Experimental results

By experiment, one obtains for C (Fd-3m, diamond, from graphite, 298 K) a formation enthalpy of 1.88 kJ/mol. Measurements on NpO2 (Fm-3m, fluorite, 298 K) yield a formation enthalpy of -1074 kJ/mol. Measurements on Ni0.66Al0.34(CO3)0.17(OH)2(H2O)0.42 (layered double hydroxide) yield a formation enthalpy of -950.57 kJ/mol. By experiment, one obtains for TiO (cubic, 298 K) a formation enthalpy of -519.7 kJ/mol. Measurements on HfN (298 K) yield a formation enthalpy of -368.84 kJ/mol. By experiment, one obtains for HgBr (tetragonal, 298 K) a formation enthalpy of -102.1 kJ/mol. By experiment, one obtains for Ca2Al2SiO7 (gehlenite, 298 K) a formation enthalpy of -3989.4 kJ/mol. Measurements on CeSi2 (298 K) yield a formation enthalpy of -218 kJ/mol. By experiment, one obtains for CuO (298 K) a formation enthalpy of -156.9 kJ/mol. Measurements on CaMnSi2O6 (C2/c, clinopyroxene, 298 K) yield a formation enthalpy of -2947.2 kJ/mol. Measurements on MgSiO3 (α1, 298 K) yield a formation enthalpy of -1548.9 kJ/mol. Measurements on Na2B4O7 (triclinic, 298 K) yield a formation enthalpy of -3291 kJ/mol. Measurements on CuCl2 yield a formation enthalpy of -218.8 kJ/mol. Measurements on TiO2 (rutile, 298.15 K) yield a formation enthalpy of -945 kJ/mol. Measurements on B4C (rhombohedral, 298 K) yield a formation enthalpy of -72 kJ/mol. By experiment, one obtains for TaB2 (298 K) a formation enthalpy of -209.2 kJ/mol. By experiment, one obtains for Ni(OH)3 (precipitated, 298 K) a formation enthalpy of -669 kJ/mol. Measurements on C (cubic (diamond), 298 K) yield a formation enthalpy of 1.9 kJ/mol. By experiment, one obtains for TiBr4 (298 K) a formation enthalpy of -616.7 kJ/mol. By experiment, one obtains for FeCl2(H2O)2 (monoclinic, 298 K) a formation enthalpy of -956.5 kJ/mol. Measurements on Lu2O3 (Ia-3, C-type, 298 K) yield a formation enthalpy of -1878.2 kJ/mol. By experiment, one obtains for Cd3P2 (298 K) a formation enthalpy of -113 kJ/mol. By experiment, one obtains for SrCO3 (strontianite, 298 K) a formation enthalpy of -1220.1 kJ/mol. By experiment, one obtains for P (red, relative to white P, 298 K) a formation enthalpy of -17.56 kJ/mol. Measurements on Ti2O3 (α, 298 K) yield a formation enthalpy of -1520 kJ/mol. By experiment, one obtains for TaN (298 K) a formation enthalpy of -252 kJ/mol. By experiment, one obtains for PbF4 (298 K) a formation enthalpy of -930 kJ/mol. By experiment, one obtains for Cr2N (298 K) a formation enthalpy of -114 kJ/mol. By experiment, one obtains for Ni2O3 (298 K) a formation enthalpy of -485.7 kJ/mol. By experiment, one obtains for ZrC (298 K) a formation enthalpy of -185 kJ/mol. By experiment, one obtains for KCl (Fm-3m, cubic) a formation enthalpy of -436.7 kJ/mol. Measurements on UO2TeO3 (298 K) yield a formation enthalpy of -1605.4 kJ/mol.